Measured properties

CuAlMg (P63/mmc, MgZn2 type (C14)) | measured | unit cell a = 5.09 Å, c = 8.4 Å